Laboratory data

Ge (Fd-3m, diamond, undoped, low field, 298 K) | experimental | electron mobility 3900 cm²/(V s)